Reported measurements

Mg3Si2O5(OH)4 (at 589 nm, lizardite) by measurement -> birefringence 0.008
Na4Ca3Al10O20 (at 589 nm) by measurement -> birefringence 0.005
Fe2O3 (R-3c, hematite) by measurement -> birefringence 0.29
Ca5(PO4)3F (fluorapatite, synthetic) by measurement -> birefringence 0.0034
PbSO4 (at 589 nm, anglesite) by measurement -> birefringence 0.017
Ca2Al2Si3O10(OH)2 (prehnite) by measurement -> birefringence 0.016
NaAlSi3O8 (albite) by measurement -> birefringence 0.008
KAlSi3O8 (at 589 nm, orthoclase) by measurement -> birefringence 0.01
Fe7Si8O22(OH)2 (at 589 nm, grunerite) by measurement -> birefringence 0.04
CaSiO3 (P-1, at 589 nm, pseudowollastonite) by measurement -> birefringence 0.044
Be3Al2Si6O18 (beryl (goshenite), colourless natural gem variety) by measurement -> birefringence 0.008
TiO2 (Pbca, at 589 nm, brookite) by measurement -> birefringence 0.11